Experiments find that ThNi4Fe has a Curie temperature of 170 K.
Experiment gives Sn0.95Co0.05O2 (film, dilute magnetic oxide thin film) a Curie temperature of 650 K.
Experiments find that Ni (Fm-3m, fcc) has a Curie temperature of 627.4 K.
Experiments find that Co5Y has a Curie temperature of 980 K.
Experiment gives GdMn2Ge2 (I4/mmm, ThCr2Si2 type, Mn sublattice antiferromagnetic above this temperature) a Curie temperature of 97 K.
Experiments find that Mn3O4 (distorted spinel) has a Curie temperature of 42 K.
Experiments find that Ni2MnGa0.7Fe0.3 (first-order magnetostructural transition, coincides with martensitic transition, mean of cooling and heating) has a Curie temperature of 402 K.
Experiments find that Fe5P3 has a Curie temperature of 635 K.
Experiments find that Ce0.97Co0.03O2 (film, dilute doped oxide, ferromagnetism possibly from impurity phases) has a Curie temperature of 725 K.
Experiments find that Sc0.757In0.243 (P63/mmc, DO19) has a Curie temperature of 6 K.
Experiment gives Sc3In (approximate) a Curie temperature of 6.1 K.
Experiment gives Cr2Te3 (film, trigonal, approximate, 36 nm film, 50 mT along c) a Curie temperature of 170 K.